Experimental results

compound, source, piezoelectric coefficient d33 [pC/N]
"Pb0.93La0.07(Zr0.6Ti0.4)0.9825O3 (ceramic, perovskite, fully dense, 3 um grains)", measured, 850
"BaTiO3 (mono-domain, from lattice distortion under field, uncertainty ±54)", measured, 149
"PbTiO3 (ceramic, perovskite, combustion-synthesized powder, sintered at 1150 C, 95-98% dense, 298 K)", measured, 45
LiTaO3 (298 K), measured, 9
"LiNbO3 (film, effective, converse effect, sputtered film)", measured, 12.5
"BaTiO3 (ceramic, sintered with 0.04 at% LiF)", measured, 270
Na0.891K0.009Ba0.1Nb0.9Ti0.1O3 (ceramic), measured, 120
"Bi0.71Ba0.29Fe0.71Ti0.29O3 (ceramic, pseudocubic perovskite, 2 wt.% excess Bi2O3 added, mechanically activated)", measured, 120
PbMg0.2367Nb0.4733Ti0.29O3 (ceramic), measured, 650
Na0.48125Bi0.51875Zn0.01875Ti0.98125O3 (ceramic), measured, 92
Na0.5K0.485Bi0.015Nb0.97Ti0.03O3 (ceramic), measured, 195
"ZnO (film, effective d33,f of substrate-clamped film)", measured, 5.9
"Sr0.8Ca0.2Bi4Ti4O15 (ceramic, Fe2O3 added, before 500 °C exposure, 298 K)", measured, 12
"Na0.44Bi0.44Ba0.12TiO3 (ceramic, 298 K)", measured, 58
"Na0.9Ba0.1Nb0.9Ti0.1O3 (ceramic, perovskite, 298 K)", measured, 147
Na0.873K0.027Ba0.1Nb0.855Sb0.045Ti0.1O3 (ceramic), measured, 110